Reported measurements

## Cs (Im-3m, A2 (bcc), 298 K)
Measured results
standard entropy: 84.3 J/(mol K)

## Mg(NO3)2 (cubic, 298 K)
Measured results
standard entropy: 164 J/(mol K)

## NH4HS (tetragonal, 298 K)
Measured results
standard entropy: 98 J/(mol K)

## Pr (298 K)
Measured results
standard entropy: 73.3 J/(mol K)

## Mn(IO3)2
Measured results
standard entropy: 263.59 J/(mol K)

## Ag2CO3 (monoclinic, 298 K)
Measured results
standard entropy: 167 J/(mol K)

## Sn (white, 298 K)
Measured results
standard entropy: 51 J/(mol K)

## MgCl2(H2O) (298 K)
Measured results
standard entropy: 137 J/(mol K)

## PCl5 (tetragonal, 298 K)
Measured results
standard entropy: 171 J/(mol K)

## GaP (298 K)
Measured results
standard entropy: 52.3 J/(mol K)

## U3O8 (298 K)
Measured results
standard entropy: 282 J/(mol K)

## PdTe (P63/mmc, kotulskite, 298.15 K)
Measured results
standard entropy: 89.6 J/(mol K)

## FeSi (298 K)
Measured results
standard entropy: 44.7 J/(mol K)

## Cu0.8Tl4.2Te3 (298 K)
Measured results
standard entropy: 438 J/(mol K)

## MgS (298 K)
Measured results
standard entropy: 50.3 J/(mol K)

## TiO (α, 298 K)
Measured results
standard entropy: 35 J/(mol K)

## CoSiF6(H2O)6 (R-3, high-temperature form, 298.15 K)
Measured results
standard entropy: 446.6 J/(mol K)

## GaCl3
Measured results
standard entropy: 133 J/(mol K)

## CsF (Fm-3m, B1, 298.15 K)
Measured results
standard entropy: 88.3 J/(mol K)

## K2PtCl6 (cubic)
Measured results
standard entropy: 334 J/(mol K)

## Ag4GeS4 (298 K)
Measured results
standard entropy: 393.2 J/(mol K)

## Au (298 K)
Measured results
standard entropy: 47.39 J/(mol K)

## RbF (298 K)
Measured results
standard entropy: 73.7 J/(mol K)

## SiC (α)
Measured results
standard entropy: 16.46 J/(mol K)